- Cu0.796Pd0.204 (70 wt% Cu, 293 K): resistivity (lab-measured) 17.01 μΩ cm
- Fe (α, 300 K): resistivity (lab-measured) 9.7 μΩ cm